Values from experiment

By experiment, one obtains for CoCl2(H2O)2 a monoclinic angle β of 98 °. Measurements on PbSiO3 (alamosite) yield a monoclinic angle β of 113 °. By experiment, one obtains for NbSe3 (monoclinic) a monoclinic angle β of 109 °. By experiment, one obtains for HoK(PO3)4 (type III) a monoclinic angle β of 93 °. By experiment, one obtains for W12O34 a monoclinic angle β of 105 °. Measurements on CdYb4S7 (monoclinic) yield a monoclinic angle β of 105 °. By experiment, one obtains for BF3 (γ, 142 K) a monoclinic angle β of 108 °. Measurements on PbCuSO4(OH)2 (linarite) yield a monoclinic angle β of 103 °. Measurements on Cu2GeSe3 (monoclinic) yield a monoclinic angle β of 126 °. Measurements on Al4B2O9 (powder, mullite-type, monoclinic C2/m, 298 K) yield a monoclinic angle β of 91 °. Measurements on Nd3(Fe0.93V0.07)29 (polycrystal, monoclinic Nd3(Fe,Ti)29 type) yield a monoclinic angle β of 97 °. By experiment, one obtains for HgLi2(PO3)4 (P21/c setting) a monoclinic angle β of 92 °. Measurements on Cs2Mo7O22 yield a monoclinic angle β of 123 °. By experiment, one obtains for AgInP2O7 (NaFeP2O7 (II) type) a monoclinic angle β of 112 °. Measurements on Rb2Pt(CN)4(H2O)1.5 yield a monoclinic angle β of 112 °. Measurements on BiVO4 (powder, monoclinic (ms-BiVO4), calcined at 700 C, minor tetragonal phase present) yield a monoclinic angle β of 90 °.